Values from experiment

In the laboratory, K2Cr2O7 (enthalpy of atomisation at 298 K, 298 K) shows a cohesive energy of 4780 kJ/mol. According to lab measurements, Cu (fcc, heat of atomization at 298 K, 298 K) has a cohesive energy of 343 kJ/mol. According to lab measurements, Tm (enthalpy of atomization at 298 K, 298 K) has a cohesive energy of 232 kJ/mol. According to lab measurements, Tb (0 K) has a cohesive energy of 391 kJ/mol. According to lab measurements, C (heat of atomization at 25 C, 298 K) has a cohesive energy of 717 kJ/mol. In the laboratory, Be (standard enthalpy of vaporization to monatomic gas at 298 K, 298 K) shows a cohesive energy of 324 kJ/mol. According to lab measurements, Ag (atomization enthalpy at 298 K, 298 K) has a cohesive energy of 285 kJ/mol. In the laboratory, Bi (heat of atomization at 25 C, 298 K) shows a cohesive energy of 210 kJ/mol.